It takes 6.0 eV to lift an electron across the band gap of scandium oxide. La₂O₂SO₄ is known to have a band gap of about 5.3 eV.